Experiments find that (CaO)3(Al2O3)(CaSO4)3(H2O)31 has a density of 1.73 g/cm³.
Experiments find that FeCr2O4 (Fd-3m, spinel, X-ray density from cell) has a density of 5.09 g/cm³.
Experiment gives ZnSe (cubic, 300 K) a density of 5.264 g/cm³.
Experiment gives KI (Fm-3m, NaCl structure, 295 K) a density of 3.1279 g/cm³.
Experiment gives Ca2Mn7(OH)2Si10O28(H2O)5 (inesite, triclinic, specific gravity of mineral) a density of 3.03 g/cm³.
Experiment gives Sn (tetragonal, 293 K) a density of 7.27 g/cm³.
Experiments find that PbSiO3 (P2/c, alamosite, calculated from unit cell) has a density of 6.32 g/cm³.
Experiment gives GeSeTe (β, after shock compression) a density of 5.2 g/cm³.